Take the energy gap of Cu2SiS3 to be about 2.56 eV.

For lead thiohypodiphosphate (Pb2P2S6), Eg = 2.57 eV.